According to lab measurements, CaAl2Si2O8 (298 K) has a formation enthalpy of -4223.7 kJ/mol.

According to lab measurements, CaCl2(H2O) has a formation enthalpy of -1110 kJ/mol.

In the laboratory, C (diamond, relative to graphite, 298 K) shows a formation enthalpy of 1.895 kJ/mol.

According to lab measurements, Al2O3 (R-3c, α (corundum), 298 K) has a formation enthalpy of -1676.8 kJ/mol.